GdNi2Ge2 | measured | magnetic order antiferromagnetic
MnAu3 (ordered phase) | measured | magnetic order antiferromagnetic
Fe0.59Mn0.41 (film, body-centred tetragonal, strained 1.3 nm layers in superlattice with Ir(100), 10 K) | measured | magnetic order ferromagnetic
EuFe2As2 (ThCr2Si2 type) | measured | magnetic order antiferromagnetic
NdRh2Si2 | measured | magnetic order antiferromagnetic
Eu3O4 (Pnma, CaFe2O4 type) | measured | magnetic order antiferromagnetic
BiNiO3 (weak spin-canted moment) | measured | magnetic order antiferromagnetic
GdFe6Ge6 | measured | magnetic order antiferromagnetic